{"formula": "TiC (ceramic, liquid metal, from contact angle and surface tension, with Mg, 1173 K)", "source": "experimental", "work of adhesion [J/m²]": 0.904}
{"formula": "SiO2 (liquid metal, in high vacuum, with Cu, 1423 K)", "source": "experimental", "work of adhesion [J/m²]": 0.474}
{"formula": "Fe3O4 (magnetite, supported metal nanoparticles, with Pt)", "source": "experimental", "work of adhesion [J/m²]": 4.15}
{"formula": "BN (cubic, liquid alloy, Cu + 20 wt.% Sn, in vacuum, with Cu0.882Sn0.118, 1223 K)", "source": "experimental", "work of adhesion [J/m²]": 0.2}
{"formula": "Al2O3 (liquid metal, at metal's melting point, with Ag)", "source": "experimental", "work of adhesion [J/m²]": 0.323}
{"formula": "H2O (ice, liquid metal, NaCl-doped ice, with Hg, 263 K)", "source": "experimental", "work of adhesion [J/m²]": 0.4}
{"formula": "C (graphite, liquid metal, carbon-free melt, non-equilibrium contact, with Fe, 1823 K)", "source": "experimental", "work of adhesion [J/m²]": 3.62}
{"formula": "Al2O3 (solid metal, with Ni, 1273 K)", "source": "experimental", "work of adhesion [J/m²]": 0.645}